When Ba0.5Sr0.5CoO3 (P63/mmc, ceramic, in air, mean over linear region between room temperature and 900 C, oxygen content nominal) is measured, the linear thermal expansion coefficient is 15.6 10⁻⁶/K.

When GaN (wurtzite, along c) is measured, the linear thermal expansion coefficient is 3.17 10⁻⁶/K.

When Bi2V0.9Cu0.1O5.5 (ceramic, oxygen-deficient, O5.5-delta, 730 to 1030 K) is measured, the linear thermal expansion coefficient is 18 10⁻⁶/K.

When Cu3Sn (ε, 298 K) is measured, the linear thermal expansion coefficient is 19 10⁻⁶/K.

When NaCl (cubic) is measured, the linear thermal expansion coefficient is 40.49 10⁻⁶/K.

Researchers measured SrMn0.6Nb0.4O3 (ceramic, apparent average in air, oxygen-nonstoichiometric, 800 to 1200 K) and found that its linear thermal expansion coefficient is 12.3 10⁻⁶/K.

When Xe (solid, 150 K) is measured, the linear thermal expansion coefficient is 340 10⁻⁶/K.

When B4C (ceramic, typical value, 293 to 1273 K) is measured, the linear thermal expansion coefficient is 4.5 10⁻⁶/K.

When HfScMo2VO12 (Pbcn, orthorhombic) is measured, the linear thermal expansion coefficient is -2.11 10⁻⁶/K.

When Y2W3O12 (film, orthorhombic, polycrystalline film on quartz substrate, along a, 373 to 873 K) is measured, the linear thermal expansion coefficient is -12.33 10⁻⁶/K.

Researchers measured Au0.899Pt0.101 (composition converted from wt%, 673 K) and found that its linear thermal expansion coefficient is 13.17 10⁻⁶/K.

Researchers measured Al2O3 (along c) and found that its linear thermal expansion coefficient is 9.3 10⁻⁶/K.

When Bi (along c, 273 K) is measured, the linear thermal expansion coefficient is 15.37 10⁻⁶/K.

Researchers measured Ta2O5 (crystalline material, 273 to 373 K) and found that its linear thermal expansion coefficient is 1 10⁻⁶/K.

When VO2 (P42/mnm, rutile, metallic phase, just above the 340 K transition, along c) is measured, the linear thermal expansion coefficient is 26 10⁻⁶/K.

When BN (cubic) is measured, the linear thermal expansion coefficient is 1.8 10⁻⁶/K.

When BaTiO3 is measured, the linear thermal expansion coefficient is 8.5 10⁻⁶/K.

Researchers measured ThO2 (ceramic, 293 to 1773 K) and found that its linear thermal expansion coefficient is 10.1 10⁻⁶/K.

Researchers measured AlFe (293 K) and found that its linear thermal expansion coefficient is 17.3 10⁻⁶/K.

Researchers measured W (1273 K) and found that its linear thermal expansion coefficient is 5.2 10⁻⁶/K.

When Al2O3 (sapphire) is measured, the linear thermal expansion coefficient is 5 10⁻⁶/K.

When Hg (rhombohedral, along c, 85 to 194 K) is measured, the linear thermal expansion coefficient is 47 10⁻⁶/K.

Researchers measured BeO (ceramic, 99.5% BeO) and found that its linear thermal expansion coefficient is 7 10⁻⁶/K.

When Gd2O3 (C2/m, monoclinic) is measured, the linear thermal expansion coefficient is 9.05 10⁻⁶/K.

When Al2O3 (substrate) is measured, the linear thermal expansion coefficient is 8.7 10⁻⁶/K.

When CaSiO3 (β, 298 to 973 K) is measured, the linear thermal expansion coefficient is 5.93 10⁻⁶/K.

Researchers measured NbC0.884 (fcc, 298 to 2773 K) and found that its linear thermal expansion coefficient is 8.75 10⁻⁶/K.

Researchers measured KCl (cubic, temperature range uncertain) and found that its linear thermal expansion coefficient is 36.9 10⁻⁶/K.

When ThO2 (293 K) is measured, the linear thermal expansion coefficient is 7.2 10⁻⁶/K.

When Al2O3 (500 K) is measured, the linear thermal expansion coefficient is 7.2 10⁻⁶/K.

Researchers measured Lu (along c, 77.2 K) and found that its linear thermal expansion coefficient is 16.01 10⁻⁶/K.

When WC (296 K) is measured, the linear thermal expansion coefficient is 4 10⁻⁶/K.